Experimental results

[experimental] GaAs (with Ga0.51In0.49P): size of the valence band offset = 0.28 eV
[experimental] BeTe (F-43m, zincblende, with ZnSe, BeTe's edge is higher): size of the valence band offset = 0.9 eV
[experimental] Lu2O3 (film, oxide grown by ALD, with Ge, Ge's edge is higher): size of the valence band offset = 2.9 eV
[experimental] ZnTe (film, (-1-1-1) face, (111)B orientation, average of both growth orders, lattice mismatched, with HgTe, HgTe's edge is higher): size of the valence band offset = 0.25 eV